When KPb2Cl5 (P21/c, G44, approximate) is measured, the shear modulus is 11 GPa.
When NiCoFe (fcc) is measured, the shear modulus is 62.1 GPa.
Researchers measured Fe (shear on (1-10) plane, along [111]) and found that its shear modulus is 60 GPa.
When Ca5(PO4)3(OH) (hydroxyapatite) is measured, the shear modulus is 44.5 GPa.
When Ag (fcc, 298 K) is measured, the shear modulus is 28.79 GPa.
Researchers measured W (body-centered cubic) and found that its shear modulus is 153 GPa.
Researchers measured Al2O3 (sapphire, 293 K) and found that its shear modulus is 148.14 GPa.
Researchers measured TiC (polycrystal, cubic, 293 K) and found that its shear modulus is 182 GPa.
Researchers measured MgSiO3 (Pbca, enstatite (orthorhombic pyroxene), isotropic average, 298 K) and found that its shear modulus is 75.7 GPa.
When Fe (α) is measured, the shear modulus is 81.4 GPa.
Researchers measured Al and found that its shear modulus is 28.6 GPa.
Researchers measured Al (polycrystal, average value, also for its alloys) and found that its shear modulus is 27.6 GPa.
When Al2O3 (R-3c, ceramic, α, 99.9% pure, grain size 1-6 um) is measured, the shear modulus is 159 GPa.
Researchers measured Cr (Im-3m, bcc) and found that its shear modulus is 117 GPa.
Researchers measured Zn (polycrystal, hcp) and found that its shear modulus is 36 GPa.
Researchers measured NaMgF3 (perovskite, Voigt-Reuss-Hill average, 298 K) and found that its shear modulus is 46.7 GPa.